[measured] Gd5Si2.8Sn1.2: Curie temperature = 301.5 K
[measured] DyNi4B: Curie temperature = 12.6 K
[measured] Ce2.7La0.3Al11: Curie temperature = 5.4 K
[measured] Sr2CrOsO6 (double perovskite, approximate): Curie temperature = 725 K
[measured] Fe (α): Curie temperature = 1045 K
[measured] Ni50Mn37In2.6Sn10.4 (martensite, martensite phase, approximate): Curie temperature = 185 K
[measured] Gd5Si2Ge2 (polycrystal, on heating, first-order magnetostructural transition): Curie temperature = 288 K
[measured] Gd (hcp): Curie temperature = 290 K
[measured] UNi0.7Fe0.3Al: Curie temperature = 15 K
[measured] Ni0.95W0.05 (cubic): Curie temperature = 334 K
[measured] Sr2IrO4 (I41/acd, magnetic ordering transition, printed as T_C): Curie temperature = 240 K
[measured] Sr2CrWO6 (Fm-3m, double perovskite): Curie temperature = 458 K
[measured] CuFe2O4 (spinel, ferrimagnetic Néel temperature): Curie temperature = 780 K
[measured] Fe2.6Cr0.4Si: Curie temperature = 712 K
[measured] Fe80Cr8B12 (amorphous): Curie temperature = 328 K
[measured] NiMnSb (half-Heusler): Curie temperature = 728 K